Measurements on Si3N4 (particulate, typical value) yield a linear thermal expansion coefficient of 3 10⁻⁶/K.
Measurements on KF yield a linear thermal expansion coefficient of 30 10⁻⁶/K.
Measurements on Cu0.676Zn0.324 (well-annealed, provisional values, 293 K) yield a linear thermal expansion coefficient of 17.5 10⁻⁶/K.
By experiment, one obtains for KBr (cubic, 300 K) a linear thermal expansion coefficient of 38.5 10⁻⁶/K.
Measurements on W (298 K) yield a linear thermal expansion coefficient of 4.45 10⁻⁶/K.
By experiment, one obtains for Au (1100 K) a linear thermal expansion coefficient of 19.7 10⁻⁶/K.
Measurements on Tb (hcp, 298 to 773 K) yield a linear thermal expansion coefficient of 9.48 10⁻⁶/K.
By experiment, one obtains for LiAlSiO4 (β-eucryptite, along c) a linear thermal expansion coefficient of -17.5 10⁻⁶/K.
By experiment, one obtains for TiSi2 (293 to 1343 K) a linear thermal expansion coefficient of 10.5 10⁻⁶/K.
By experiment, one obtains for Si (film, polycrystalline silicon, approximate) a linear thermal expansion coefficient of 2.8 10⁻⁶/K.
Measurements on KAl2(Si3AlO10)(OH)2 (muscovite, Cartesian tensor component alpha33, roughly normal to layers, along c, 298 to 973 K) yield a linear thermal expansion coefficient of 18.9 10⁻⁶/K.
By experiment, one obtains for SiB6 (298 to 773 K) a linear thermal expansion coefficient of 5.26 10⁻⁶/K.